compound, source, defect level above the valence band [eV]
"GaAs0.995N0.005 (film, electron trap, approximate, strained layer on GaAs, for N dimer on As site)", lab-measured, 0.8
"ZnO (acceptor, approximate, for Li)", lab-measured, 0.3